Experimental results

In the laboratory, NiSn (P63/mmc, NiAs type, 298 K) shows a unit cell of a = 4.048 Å, c = 5.123 Å. In the laboratory, SnO (P4/nmm, litharge type (B10)) shows a unit cell of c = 4.816 Å.